[measured] ZrC (273 to 1273 K): linear thermal expansion coefficient = 6.5 10⁻⁶/K
[measured] Th0.75Ce0.125Zr0.125O2 (Fm-3m, fluorite, 293 to 1473 K): linear thermal expansion coefficient = 9.8 10⁻⁶/K
[measured] HgI2 (along c): linear thermal expansion coefficient = 54 10⁻⁶/K
[measured] Pt (Fm-3m, fcc, 298 to 2043 K): linear thermal expansion coefficient = 12 10⁻⁶/K
[measured] Al2SiO4F2 (topaz, along c, 298 K): linear thermal expansion coefficient = 5.6 10⁻⁶/K
[measured] SiC (β): linear thermal expansion coefficient = 4.5 10⁻⁶/K
[measured] LiAlSiO4 (ceramic, β-eucryptite, sample Li5-1, 298 to 873 K): linear thermal expansion coefficient = -9.1 10⁻⁶/K
[measured] SiC (β, whisker): linear thermal expansion coefficient = 4.7 10⁻⁶/K